Experimental results

compound, source, density [g/cm³]
"Cu2S (chalcocite, 298 K)", experimental, 5.65
"Pu (monoclinic, 293 K)", experimental, 19.8
K2Na6Al8Si9O34 (nepheline), experimental, 2.6
"PtAs2 (Pa-3, sperrylite, calculated from X-ray cell)", experimental, 10.59
Pt0.647Ir0.353, experimental, 21.8
"Al2Sb2I12 (monoclinic, calculated from X-ray cell)", experimental, 4.39
BaS, experimental, 4.33
Cu(NH3)4SO4(H2O) (Pnma), experimental, 1.81
"Mn3Al2Si3O12 (Ia-3d, spessartine, calculated from lattice constant)", experimental, 4.197
"Cs2SeS2O6 (Pbca, orthorhombic)", experimental, 3.55
"La2Te3 (I-43d, Th3P4-defect structure)", experimental, 6.6
Li4Ti5O12 (film), experimental, 3.5
Na2S(H2O)5, experimental, 1.58
"InSb (F-43m, zinc blende, solid at melting point)", experimental, 5.74
"CuIO3(OH) (Pnma, salesite)", experimental, 4.77
W0.742Re0.258 (293 K), experimental, 19.6
"C (P63/mmc, graphite, calculated from the unit cell)", experimental, 2.26
"ZrSiO4 (I41/amd, zircon)", experimental, 4.5
BaSnO3 (perovskite type), experimental, 7.232
"Hg (solid, 233 K)", experimental, 14.3
Y (hexagonal), experimental, 4.4689
"FeAsS (arsenopyrite, typical value for natural mineral)", experimental, 6.07
"PbSO4 (Pnma, anglesite, calculated from X-ray cell)", experimental, 6.323
"Fe7Si8O22(OH)2 (grunerite, monoclinic, 298 K)", experimental, 3.597